Reported measurements

Measurements on ZnFe2O4 (Fd-3m, spinel, bulk) yield an optical gap of 1.9 eV.

By experiment, one obtains for Se (amorphous, edge at absorption coefficient 1e5 cm-1) an optical gap of 2.3 eV.

Measurements on TiO2 (P42/mnm, film, rutile, indirect Tauc plot, nanorod film on FTO glass, UV/Vis Tauc plot) yield an optical gap of 3.0 eV.

Measurements on ZnS (powder, high-surface-area photocatalyst powder, batch A, diffuse reflectance) yield an optical gap of 3.5 eV.